Reported measurements

compound	refractive index (measured)
Ge (at 589 nm, cubic, 300 K)	5.6
Be2SiO4 (at 589 nm, phenakite, mean of principal indices)	1.662